In the laboratory, Mg (P63/mmc, hcp) shows a Young's modulus of 48 GPa.
According to lab measurements, Al2O3 (R-3c, polycrystal, α, commercial continuous fibre) has a Young's modulus of 400 GPa.
According to lab measurements, Cr7C3 (298 K) has a Young's modulus of 360 GPa.